In the laboratory, HBr (solid) shows a melting point of -89 °C. In the laboratory, Re2O7 shows a melting point of 290 °C. In the laboratory, Co(NO3)2(H2O)6 shows a melting point of 56 °C. In the laboratory, Cu (fcc, oxygen-free copper) shows a melting point of 1080 °C. In the laboratory, Pu2S3 shows a melting point of 1730 °C. According to lab measurements, GaNbCl8 (incongruent) has a melting point of 126 °C. According to lab measurements, B13C2 has a melting point of 2490 °C. According to lab measurements, Al2O3 has a melting point of 2060 °C. According to lab measurements, VSi2 has a melting point of 1660 °C. In the laboratory, SO3 (α (six-membered ring trimer)) shows a melting point of 17 °C. In the laboratory, GaAs (under dissociation pressure, 0.89 atm) shows a melting point of 1240 °C. According to lab measurements, CuGaSe2 (approximate) has a melting point of 1020 °C. According to lab measurements, CaFeSiO4 (iron monticellite (olivine series), incongruent) has a melting point of 1210 °C. According to lab measurements, HBr (solid) has a melting point of -89 °C. According to lab measurements, MgF2 (P42/mnm) has a melting point of 1260 °C. In the laboratory, MnCl2 (R-3m, CdCl2 type) shows a melting point of 652 °C. According to lab measurements, Na3Sb has a melting point of 856 °C. In the laboratory, Cr shows a melting point of 1920 °C. According to lab measurements, W2C (approximate) has a melting point of 2780 °C. According to lab measurements, VI2 has a melting point of 800 °C. In the laboratory, Sb (R-3m, As type) shows a melting point of 631 °C. According to lab measurements, S (powder, approximate) has a melting point of 115 °C. According to lab measurements, Cu2FeGeTe4 (congruent) has a melting point of 692 °C. According to lab measurements, PrSn3 (Pm-3m, Cu3Au (L1_2) type) has a melting point of 1160 °C.